Laboratory data

Si (K (1s) level, relative to Fermi level, for Si) | measured | core-level binding energy 1839 eV
Mg (2s, relative to Fermi level, for Mg) | measured | core-level binding energy 88.6 eV
Ir (5p1/2, for Ir) | measured | core-level binding energy 63 eV
Sn (4d, unsplit, for Sn) | measured | core-level binding energy 24 eV
U (5d5/2, for U) | measured | core-level binding energy 93.7 eV
SiO2 (O 1s, for O) | measured | core-level binding energy 532.7 eV
MnP (2p3/2, for Mn) | measured | core-level binding energy 639 eV
Ta (5p1/2, for Ta) | measured | core-level binding energy 42.1 eV